According to lab measurements, Ge (donor, for Bi) has a defect level below the conduction band of 0.012 eV. In the laboratory, Si (double acceptor, Zn 2-/1- level, thermal ionization energy, for Zn) shows a defect level below the conduction band of 0.51 eV. In the laboratory, SiC (4H, donor, activation energy, for N) shows a defect level below the conduction band of 0.033 eV. According to lab measurements, Si (interstitial lithium-interstitial oxygen complex, for Li_i-O_i) has a defect level below the conduction band of 0.039 eV. In the laboratory, GaN (film, deep acceptor, from Fermi level pinning, for Fe) shows a defect level below the conduction band of 0.5 eV. According to lab measurements, Si (for V) has a defect level below the conduction band of 0.49 eV. In the laboratory, GaAs (donor or acceptor character uncertain, for Cr, 300 K) shows a defect level below the conduction band of 0.67 eV. In the laboratory, Si (donor, substitutional, dilute limit, for P) shows a defect level below the conduction band of 0.045 eV. According to lab measurements, GaN (acceptor, electron trap in irradiated undoped n-type, for N interstitial) has a defect level below the conduction band of 1 eV. According to lab measurements, Si (interstitial Cr, donor (0/+), proposed identity, for Cr) has a defect level below the conduction band of 0.22 eV. In the laboratory, Si (donor, for Pt) shows a defect level below the conduction band of 0.85 eV. According to lab measurements, CdTe (deep double donor, +1/+2 transition, Cd site, for Sn, 4.2 K) has a defect level below the conduction band of 0.85 eV.